Reported measurements

composition & method & Curie temperature [K] \\
\hline
UCoGe (approximate value) & experiment & 2.5 \\